Laboratory data

CF (for C-C) was studied experimentally, and its bond length equals 1.5 Å.
OsSb2 (Pnnm, powder, marcasite, anion pair, for Sb-Sb) was studied experimentally, and its bond length equals 2.9 Å.
DyAl (DyAl type, oP16, for Al-Al) was studied experimentally, and its bond length equals 2.7 Å.
Mg0.344Fe0.128Mn1.3Zn0.228SiO4 (Pnma, olivine, mean Si-O distance, for Si-O, 297 K) was studied experimentally, and its bond length equals 1.6 Å.
As measured, ZnSO4(H2O) (mean of six in MeO6 octahedron, for Zn-O) is found to have a bond length of 2.1 Å.
As measured, W (Im-3m, bcc, for W-W, 298 K) is found to have a bond length of 2.7 Å.
As measured, Al2Si4O10(OH)2 (pyrophyllite, mean of tetrahedron, site Si2, for Si-O) is found to have a bond length of 1.6 Å.
FeS (P4/nmm, mackinawite, for Fe-Fe) was studied experimentally, and its bond length equals 2.6 Å.
As measured, RbF (for Rb-F) is found to have a bond length of 2.8 Å.
Cs11O3Rb (Pmn21, mean, Cs coordinated by one O, for Cs-O) was studied experimentally, and its bond length equals 2.7 Å.
La0.8Ca0.2Cr0.9Co0.1O3 (La-O2 bond, for La-O) was studied experimentally, and its bond length equals 2.5 Å.
ZrCl3 (powder, β, hexagonal, for Zr-Cl) was studied experimentally, and its bond length equals 2.5 Å.